Measured properties

As measured, Gd3Fe5O12 (K1, 298 K) is found to have a magnetic anisotropy constant of -0.0005 MJ/m³. As measured, Ni (4.2 K) is found to have a magnetic anisotropy constant of -0.12 MJ/m³. As measured, MnGa2O4 (Fd-3m, spinel, antiferromagnetic state, derived from spin-reorientation field) is found to have a magnetic anisotropy constant of -0.0041 MJ/m³. Dy (P63/mmc, hcp, K1, low temperature) was studied experimentally, and its magnetic anisotropy constant equals -55 MJ/m³. Ni0.5Zn0.5Fe2O4 (cubic, 298 K) was studied experimentally, and its magnetic anisotropy constant equals -0.003 MJ/m³. As measured, PbFe12O19 (P63/mmc, magnetoplumbite, 298 K) is found to have a magnetic anisotropy constant of 0.25 MJ/m³. Ni0.690Fe0.310 (furnace cooled, more nearly disordered, 298 K) was studied experimentally, and its magnetic anisotropy constant equals -0.0001 MJ/m³. Fe0.5Co0.1Ni0.4 (K1, 473 K) was studied experimentally, and its magnetic anisotropy constant equals 0.0019 MJ/m³.